Experiments find that Si (substitutional, donor, mean of several measurements, for Au) has a defect level above the valence band of 0.34 eV.
Experiments find that Ge (acceptor, lower level, for Hg) has a defect level above the valence band of 0.09 eV.